composition & method & unit cell \\
\hline
SiO2 (β-tridymite) & experiment & a = 5.03 Å, c = 8.22 Å \\
Na2Mo6Se6 (P63/m, Tl2Mo6Se6 type) & experiment & a = 8.655 Å, c = 4.485 Å \\
HoAl (polycrystal, DyAl type) & experiment & a = 5.801 Å, b = 11.339 Å, c = 5.621 Å \\
CaO2 (I4/mmm, C11) & experiment & a = 3.55 Å, c = 5.92 Å \\
Co2MnSi (Fm-3m, L2_1) & experiment & a = 5.645 Å \\
BeAlSiO4(OH) (euclase) & experiment & a = 4.632 Å, b = 14.334 Å, c = 4.781 Å \\
Na2Ca(CO3)2 (nyerereite) & experiment & a = 5.044 Å, b = 8.809 Å, c = 12.743 Å \\
Fe4Gd4C7 (tetragonal) & experiment & a = 7.045 Å, c = 10.23 Å \\